[lab-measured] SiO2 (quartz, average specific gravity): density = 2.6 g/cm³
[lab-measured] P (red, from specific gravity, 293 K): density = 2.2 g/cm³
[lab-measured] Sm: density = 7.6 g/cm³
[lab-measured] MgO (Fm-3m, periclase, calculated from unit cell): density = 3.6 g/cm³
[lab-measured] CuFe2S3 (cubanite): density = 4 g/cm³
[lab-measured] TiC (Fm-3m, NaCl type): density = 4.9 g/cm³
[lab-measured] Ba(NO2)2(H2O) (P6122, hexagonal): density = 3.2 g/cm³
[lab-measured] SiO2 (amorphous, silica glass, 298 K): density = 2.2 g/cm³